{"formula": "Se (gray, hexagonal)", "source": "measured", "melting point [°C]": 221}